Measured properties

Experiments find that SiO2 (amorphous, vitreous silica, under 100 ppm water, 473 K) has a shear modulus of 32 GPa. Experiments find that Al2O3 (isotropic average) has a shear modulus of 162 GPa. Experiment gives Al (298 K) a shear modulus of 26.3 GPa. Experiment gives Al (Voigt average of single-crystal constants) a shear modulus of 26.5 GPa. Experiments find that Al2O3 (ceramic, typical, >99% Al2O3 sintered ceramic) has a shear modulus of 160 GPa. Experiments find that Al (rounded representative value) has a shear modulus of 25 GPa. Experiment gives SrO (298 K) a shear modulus of 58.1 GPa. Experiment gives SiO2 (amorphous, 298 K) a shear modulus of 31.15 GPa. Experiments find that Ir has a shear modulus of 209.7 GPa. Experiment gives Ni3Al (Pm-3m, L1_2) a shear modulus of 77.8 GPa. Experiments find that Ca3Al2(SiO4)3 (Ia-3d, grossular garnet, 300 K) has a shear modulus of 106.9 GPa. Experiments find that Er (298 K) has a shear modulus of 30 GPa. Experiments find that SiC (macroscopically isotropic) has a shear modulus of 184.83 GPa. Experiment gives Cu (cold-worked) a shear modulus of 47 GPa. Experiment gives W (293 K) a shear modulus of 160.6 GPa. Experiments find that KAl3Si3O10(OH)2 (muscovite, natural mineral) has a shear modulus of 32.3 GPa. Experiments find that Be3Al2Si6O18 (beryl, torsion about axis normal to c, smallest prism dimension along c, in the basal plane) has a shear modulus of 86.6 GPa. Experiments find that CrMnFeCoNi (fcc) has a shear modulus of 79 GPa. Experiments find that Co has a shear modulus of 83 GPa. Experiments find that Pr (P63/mmc, α, double close-packed hexagonal, 300 K) has a shear modulus of 14.7 GPa. Experiment gives SiO2 (amorphous, fused quartz) a shear modulus of 30.9 GPa. Experiment gives KBr (polycrystal, 97% dense) a shear modulus of 8 GPa. Experiments find that Mg has a shear modulus of 17.7 GPa. Experiment gives BaF2 (Fm-3m, fluorite, Hill average of single-crystal constants, 295 K) a shear modulus of 25.16 GPa.